Measured properties

Task: give the experimental result for MoSi2 (P6222, hexagonal C40).
Answer: melting point 2020 °C

Q: What melting point has been measured for KF(H2O)4?
A: 18.7 °C.

Task: give the experimental result for ZrS2.
Answer: melting point 1552 °C

Task: give the experimental result for BaMnF4.
Answer: melting point 747 °C

Task: give the experimental result for Ba3Dy4O9.
Answer: melting point 2050 °C

Task: give the experimental result for Be3Al2Si6O18 (beryl, approximate).
Answer: melting point 1420 °C

Task: give the experimental result for LuB12 (cubic).
Answer: melting point 2170 °C

Q: What melting point has been measured for LaSn2?
A: 1150 °C.

Q: What melting point has been measured for KCdF3?
A: 949 °C.

Q: What melting point has been measured for Ag3AsS3 (proustite)?
A: 490 °C.

Task: give the experimental result for Ba3PrCl9 (incongruent).
Answer: melting point 766 °C

Task: give the experimental result for Ni(SO3NH2)2(H2O)4 (hydrate, in melting-point tube; loses water on slow heating).
Answer: melting point 125 °C